Researchers measured LiBr (298 K) and found that its Grüneisen parameter is 1.7. Researchers measured B2O3 (amorphous, thermal, low-temperature limit, extrapolated to 0 K, 0 K) and found that its Grüneisen parameter is 0.2. When Si is measured, the Grüneisen parameter is 0.4. When RbCl (Fm-3m, rock salt, 298 K) is measured, the Grüneisen parameter is 1.6. Researchers measured Fe2SiO4 (Pnma, fayalite (olivine)) and found that its Grüneisen parameter is 1.2. Researchers measured Li (bcc) and found that its Grüneisen parameter is 1.1. When KCl (Fm-3m, rock salt, 295 K) is measured, the Grüneisen parameter is 1.4. Researchers measured Fe (derived from expansion, compressibility and heat capacity) and found that its Grüneisen parameter is 1.6. Researchers measured Cs and found that its Grüneisen parameter is 1.5. When CsI (CsCl type, 270 K) is measured, the Grüneisen parameter is 2. Researchers measured NaF and found that its Grüneisen parameter is 1.6. When KBr is measured, the Grüneisen parameter is 1.4. Researchers measured SiO2 (α-quartz, from measured expansion, bulk modulus and heat capacity, 298 K) and found that its Grüneisen parameter is 0.64. Researchers measured Be and found that its Grüneisen parameter is 1.2. When CsCl (Pm-3m, CsCl type, 293 K) is measured, the Grüneisen parameter is 2. When Cu is measured, the Grüneisen parameter is 2.